Measured properties

formula & method & transition pressure [GPa] \\
\hline
MnO (B1, approximate, to high-pressure phase of undetermined structure, under shock) & experiment & 90 \\
InP (F-43m, zincblende, to NaCl structure) & experiment & 10 \\
Si3N4 (ceramic, onset on shock Hugoniot, to higher-density solid phase, approximate) & experiment & 36 \\
Dy (R-3m, polycrystal, Sm-type, to dhcp, onset on compression, 298 K) & experiment & 18 \\
Bi (pressure calibration point) & experiment & 2.5 \\
PbSe & experiment & 4.2 \\
GaSb (F-43m, zincblende, to metallic GaSb-II (beta-tin type)) & experiment & 7.7 \\
SrGeO3 (CaSiO3 type, to CaTiO3 (perovskite) type, 1223 K) & experiment & 5 \\
SmS (Fm-3m, NaCl type, to CsCl type (coordination 6 to 8)) & experiment & 42 \\
InN (P63mc, wurtzite, to rock-salt, on uploading) & experiment & 10 \\
Zn0.84Be0.16Se (F-43m, zinc blende, to rock salt (metallic), onset, increasing pressure, 298 K) & experiment & 21 \\
AlSb (F-43m, zincblende, to beta-Sn structure, increasing pressure) & experiment & 7.2 \\
NH4HSO4 (III, to IV, 450.2 K) & experiment & 0.55 \\
P (black phosphorus, orthorhombic, to rhombohedral structure, approximate) & experiment & 5 \\
Ho (R-3m, hR9-Sm type, to hP4-La type, 298 K) & experiment & 20 \\
TbPO4 (I41/amd, zircon, approximate; first-order, to a lower-symmetry structure) & experiment & 9.5 \\